Experiment gives SnS (SnS type) a unit cell of c = 4.349 Å.

Experiment gives Fe (Im-3m, δ (bcc), 1663 K) a unit cell of a = 2.932 Å.

Experiments find that ZnMg0.5Ti0.5MnO4 (Fd-3m, cubic spinel, 298 K) has a unit cell of a = 8.397 Å.

Experiments find that Mn4Sm6(SiO4)6(OH)2 (P63/m, apatite) has a unit cell of a = 9.43 Å, c = 6.82 Å.

Experiment gives USb a unit cell of a = 6.21 Å.

Experiment gives Fe3(PO4)2(H2O)3 (phosphoferrite) a unit cell of a = 8.66 Å, b = 10.06 Å, c = 9.41 Å.

Experiments find that Cs3NdF7 (cubic, (NH4)3ZrF7 type) has a unit cell of a = 9.873 Å.

Experiments find that CoAs2 (arsenopyrite, 298 K) has a unit cell of b = 5.876 Å.

Experiment gives Pb(NS)2 (orthorhombic) a unit cell of a = 4.375 Å, b = 7.654 Å, c = 12.274 Å.

Experiments find that Ag2HgSnSe4 (orthorhombic) has a unit cell of a = 8.461 Å.

Experiments find that Hg2Ba2YCu2O8 (tetragonal, oxygen-deficient, O8-delta) has a unit cell of a = 3.861 Å, c = 28.915 Å.

Experiment gives MnWO4 (powder, wolframite) a unit cell of a = 4.824 Å, b = 5.75 Å, c = 4.99 Å.

Experiments find that Li0.5FeCr1.5O4 (spinel) has a unit cell of a = 8.287 Å.

Experiments find that Ba3Ga2N4 (orthorhombic) has a unit cell of a = 6.201 Å, b = 10.511 Å, c = 10.07 Å.

Experiment gives Ga2.8N0.64O3.24 (Fd-3m, powder, spinel, recovered from high-pressure synthesis, cation vacancies) a unit cell of a = 8.281 Å.

Experiment gives La4Ge3Se6S6 (rhombohedral) a unit cell of a = 19.777 Å, c = 8.245 Å.

Experiment gives SrCdBi2 (I4/mmm, SrZnBi2 type) a unit cell of a = 4.635 Å, c = 22.88 Å.

Experiment gives KInSi1.32Sn0.68Se6 (monoclinic) a unit cell of a = 10.197 Å, b = 9.699 Å, c = 12.499 Å.

Experiment gives ScIr3C (Pm-3m, filled Cu3Au type, slightly carbon-deficient ScIr3C1-x, in equilibrium with ScIr2 and C) a unit cell of a = 3.994 Å.

Experiments find that (NH4)2AgBi(NO2)6 has a unit cell of a = 11.12 Å.

Experiments find that Ca2SiO4 (β, stabilised with B2O3) has a unit cell of a = 5.48 Å.

Experiment gives CrSb2 (loellingite) a unit cell of b = 6.877 Å.

Experiment gives IrBr3 (AlCl3 type, stacking disordered) a unit cell of a = 6.3 Å, b = 10.98 Å, c = 6.34 Å.

Experiment gives Cu2ZnSnS4 (tetragonal) a unit cell of a = 5.427 Å.

Experiments find that K2IrF6 (hexagonal cell) has a unit cell of a = 5.8 Å, c = 4.63 Å.

Experiment gives Pb(Zn0.333Nb0.667)0.2(Zr0.5Ti0.5)0.8O3 (ceramic, tetragonal perovskite, undoped, coexists with rhombohedral phase) a unit cell of a = 3.987 Å, c = 4.016 Å.

Experiment gives Cr5Si3 (tetragonal) a unit cell of a = 9.16 Å, c = 4.64 Å.

Experiment gives Cs2(UO2)4(SeO3)5(H2O)2 (P21/n setting) a unit cell of a = 10.913 Å, b = 12.427 Å, c = 18.448 Å.

Experiment gives Pb5S2I6 (monoclinic) a unit cell of b = 4.437 Å.

Experiments find that CaNd2Si2O8 has a unit cell of a = 10.91 Å, c = 8.87 Å.

Experiment gives Ni5Cr3Si2 (cubic, reaction layer in SiC/Ni-Cr diffusion bond) a unit cell of a = 6.122 Å.

Experiments find that Si3N4 (powder, α) has a unit cell of a = 7.76 Å, c = 5.64 Å.